Values from experiment

Measurements on MgF2 yield a bulk modulus of 99 GPa.